Measured properties

- Na2CO3(H2O)7 (Pbca, at 589 nm, middle principal value): refractive index (experimental) 1.433
- Al2O3 (R-3c, at 589 nm, corundum, synthetic ruby, along c): refractive index (experimental) 1.762
- BaF2 (typical value): refractive index (experimental) 1.42
- BaBr2 (at 589 nm): refractive index (experimental) 1.793
- KAlSi3O8 (orthoclase, mean over polarisations): refractive index (experimental) 1.53
- Ca5(PO4)3OH (at 589 nm, hydroxylapatite, hexagonal): refractive index (experimental) 1.651
- MgSO4(H2O) (C2/c, at 589 nm, kieserite, greatest principal value): refractive index (experimental) 1.586
- Tl2Mn(SO4)2(H2O)6 (at 670.8 nm, least principal value): refractive index (experimental) 1.582
- CaMg3(CO3)4 (R32, at 589 nm, huntite, natural sample with minor Sr, along c): refractive index (experimental) 1.6147
- Te (at 489 nm, along c): refractive index (experimental) 3.46
- Ru (at 488 nm, along c): refractive index (experimental) 2.69
- LiNbO3 (at 420 nm, grown from stoichiometric melt, Li/Nb = 1.000, along c, 293 K): refractive index (experimental) 2.3025
- Fe3(AsO4)2(H2O)8 (C2/m, at 589 nm, parasymplesite, least principal value): refractive index (experimental) 1.628
- BiFeO3 (film, at 600 nm, perovskite, polycrystalline film with some voids, graded-index fit): refractive index (experimental) 3.22
- Na3AlF6 (film, cryolite, optical coating): refractive index (experimental) 1.3
- SiO2 (at 800 nm, quartz, along c): refractive index (experimental) 1.5472